V5Si3
Band-gap energy: 0 eV

Pb2VO2(SeO3)2Cl
Band-gap energy: 2.41 eV